Reported measurements

composition & method & Schottky barrier for electrons [eV] \\
\hline
Si (with Cu) & experiment & 0.71 \\
InP ((110) face, clean surface before H2S exposure; n-type implied, with Au) & experiment & 0.5 \\
SiC (P63mc, 4H, Si face, zero-field barrier, with Ni) & experiment & 1.6 \\
ZnO ((000-1) face, chemically treated surface, ideality factor 1.2, with Pt) & experiment & 0.68 \\